[lab-measured] Ti (commercial purity, typical value, 298 K): resistivity = 43 μΩ cm
[lab-measured] Zn (along c, 273 K): resistivity = 5.83 μΩ cm
[lab-measured] Zr (P63/mmc, hcp, 298 K): resistivity = 45 μΩ cm
[lab-measured] Ga (along c, 293 K): resistivity = 8.1 μΩ cm
[lab-measured] Ta2AlC (ceramic): resistivity = 25.6 μΩ cm
[lab-measured] Ta (polycrystal, bcc, annealed, 99.98 wt%): resistivity = 12.5 μΩ cm
[lab-measured] Ni (polycrystal, resistance wire, nominal DIN standard value, 293 K): resistivity = 8 μΩ cm
[lab-measured] MoSi2 (silicide on bulk Si): resistivity = 21 μΩ cm
[lab-measured] Ni0.76Al0.24 (500 K): resistivity = 64.17 μΩ cm
[lab-measured] Ta (600 K): resistivity = 27.4 μΩ cm
[lab-measured] TaC0.91 (298 K): resistivity = 80 μΩ cm
[lab-measured] Ta (Im-3m, bcc, 2273 K): resistivity = 87 μΩ cm